Reported measurements

When LaO0.9F0.1FeAs (approximate, in 7.05 T field parallel to ab) is measured, the superconducting temperature is 22 K. Researchers measured YBa2Cu3O7 (onset) and found that its superconducting temperature is 95 K. Researchers measured GeTe (semiconductor) and found that its superconducting temperature is 0.3 K. Researchers measured YOs4P12 (Im-3, filled skutterudite, approximate onset of sharp resistive transition) and found that its superconducting temperature is 3 K.